Measured properties

[experimental] NaNO2 (at 588.9 nm, least principal value): refractive index = 1.3455
[experimental] CsMnCl3 (R-3m, at 579.1 nm, I, along c): refractive index = 1.7241
[experimental] Rb2Co(SO4)2(H2O)6 (at 431 nm, least principal value): refractive index = 1.4951
[experimental] Ca(H2PO4)2 (at 589 nm, triclinic, greatest principal value): refractive index = 1.601
[experimental] SiO2 (quartz, visible light, 298 K): refractive index = 1.54
[experimental] ErLiF4 (I41/a, scheelite, in the basal plane): refractive index = 1.464
[experimental] ZnF2(H2O)4 (at 589 nm, middle principal value): refractive index = 1.468
[experimental] GaAs (at 206.6 nm, chemically polished): refractive index = 1.264
[experimental] LiInSe2 (at 1000 nm, as-grown crystal, n_Y, middle principal value): refractive index = 2.339
[experimental] SbSI (greatest principal value): refractive index = 3.8
[experimental] Nd0.05Y0.95Al3(BO3)4 (at 1318 nm, in the basal plane): refractive index = 1.762
[experimental] BaSO4 (powder, filler pigment): refractive index = 1.64
[experimental] CaAl4O7 (at 589 nm, monoclinic, least principal value): refractive index = 1.617
[experimental] Ag (at 507.5 nm, 298 K): refractive index = 0.106
[experimental] Se (at 633 nm, along c): refractive index = 4.71
[experimental] Ca(NH3)4(NO3)2 (at 589 nm, greatest principal value): refractive index = 1.51
[experimental] C (Fd-3m, at 20000 nm, diamond): refractive index = 2.3741
[experimental] Al2O3 (R-3c, at 589 nm, corundum, in the basal plane): refractive index = 1.77
[experimental] Na2SiO3(H2O)9 (Ibca, at 589 nm, orthorhombic, middle principal value): refractive index = 1.455
[experimental] GaAs (zincblende, 300 K): refractive index = 3.4
[experimental] NaH2PO4(H2O)2 (at 589 nm, orthorhombic, greatest principal value): refractive index = 1.4814
[experimental] Al2O3 (at 690.72 nm, in the basal plane, 297 K): refractive index = 1.7635
[experimental] Mn2Al4O3(SiO3)5 (at 589 nm, least principal value): refractive index = 1.537
[experimental] ZrSiO4 (I41/amd, at 589 nm, zircon (high), greatest principal value): refractive index = 1.984